As measured, Ti0.834Nb0.145Al0.021N (film, arc-deposited coating under residual compressive stress, 298 K) is found to have a unit cell of a = 4.31 Å.